Measured properties

compound, source, density [kg/m³]
"NbC (Fm-3m, rock salt)", measured, 7820
"Mo2N (Pm-3m, Fe4N type)", measured, 9460
"TiB2 (ceramic, hot-pressed)", measured, 4500
Ag (800 K), measured, 10160